Values from experiment

## TbCu2Ge2
Lab-measured results
magnetic order: antiferromagnetic

## Sr8La6Cu24O41
Lab-measured results
magnetic order: antiferromagnetic

## CoO (distorted NaCl type)
Lab-measured results
magnetic order: antiferromagnetic

## SmVO3 (perovskite, canted)
Lab-measured results
magnetic order: antiferromagnetic

## Ho (below 20 K; spiral antiferromagnet from 20 to 133 K)
Lab-measured results
magnetic order: ferromagnetic

## Fe(OH)3 (Pmmn, bernalite, slightly canted, weak ferromagnetic moment)
Lab-measured results
magnetic order: antiferromagnetic

## FeAu (P4/mmm, film, L1_0)
Lab-measured results
magnetic order: ferromagnetic

## Fe2O3 (hematite, 298 K)
Lab-measured results
magnetic order: antiferromagnetic